formula, source, refractive index
"Al2O3 (R-3c, sapphire, millimetre-wave frequencies; birefringent crystal, greatest principal value)", measured, 3.42
"Pr(Ag(CN)2)3(H2O)3 (at 589 nm, greatest principal value)", measured, 1.717